[experimental] In2Te3 (F-43m, B3): unit cell = a = 6.135 Å